Laboratory data

## SiO2 (amorphous, film, Si 2p, thin oxide on cleaned Si wafer, for Si)
Measured results
core-level binding energy: 103.4 eV

## Ca (2s, for Ca)
Measured results
core-level binding energy: 439 eV

## C3N4 (powder, graphitic (g-CN, heptazine-based), N 1s, bridging N at melem centre, for N)
Measured results
core-level binding energy: 400.31 eV

## TiC (2p3/2, for Ti)
Measured results
core-level binding energy: 454.9 eV

## MoS2 (monolayer, 2p3/2, C 1s at 284.8 eV, on SiO2/Si, for S)
Measured results
core-level binding energy: 162.54 eV

## YPt5Al2 (anti-ZrNi2Al5 type, Y 3d5/2, for Y)
Measured results
core-level binding energy: 157 eV

## La0.95Sr0.05MnO3 (powder, rhombohedral perovskite, O 1s, lattice O2- peak, C 1s at 284.8 eV, for O)
Measured results
core-level binding energy: 529.43 eV

## ZnO (film, Ga 2p3/2, Ga-N co-doped sol-gel film, for Ga)
Measured results
core-level binding energy: 1117.4 eV

## Ni0.985Sb0.015 (2p3/2, relative to Fermi level, for Ni)
Measured results
core-level binding energy: 852.37 eV

## In (4p, for In)
Measured results
core-level binding energy: 77 eV

## La1.85Sr0.15Cu0.96Zn0.04O4 (polycrystal, Zn 2p3/2, approximate, oxygen content nominal, for Zn, 298 K)
Measured results
core-level binding energy: 1020.5 eV

## FeOOH (Fe 2p1/2, component in corrosion layer on steel, carbonated solution, for Fe)
Measured results
core-level binding energy: 725.1 eV

## CuO (film, tenorite, 2p1/2, mixed CuO/Cu2O layer on TiO2 nanorods, fitted peak, for Cu)
Measured results
core-level binding energy: 953.4 eV

## SrTiO3 (film, O 1s, approximate, C 1s reference at 285.0 eV, for O)
Measured results
core-level binding energy: 529.5 eV

## Mg2NiH4 (2p3/2, relative to Fermi level, severe oxygen contamination, for Ni)
Measured results
core-level binding energy: 855 eV

## CdS (film, 2p3/2, chemical bath film containing some oxide and hydroxide, for S)
Measured results
core-level binding energy: 161.5 eV

## Li2CO3 (1s, for Li)
Measured results
core-level binding energy: 55.2 eV

## FeS2 (Pa-3, pyrite, 2p3/2, disulfide component of bio-oxidized surface, C 1s at 284.6 eV, for S)
Measured results
core-level binding energy: 162.4 eV

## Ta2O5 (film, orthorhombic, 4f5/2, annealed at 450 C in O2, C 1s at 285.0 eV, for Ta)
Measured results
core-level binding energy: 28.4 eV

## Er (4s, multiplet split, for Er)
Measured results
core-level binding energy: 449.8 eV

## Co3O4 (2p3/2, Co3+ component, C 1s at 284.3 eV, for Co)
Measured results
core-level binding energy: 779.32 eV

## PbSe (4f7/2, for Pb)
Measured results
core-level binding energy: 137.6 eV

## CrF3 (α, Cr 2p3/2, for Cr)
Measured results
core-level binding energy: 580.1 eV

## Al2O3 (amorphous, film, Al 2p, oxide component after 150 s Ar etching, film contains residual Al, for Al)
Measured results
core-level binding energy: 74.6 eV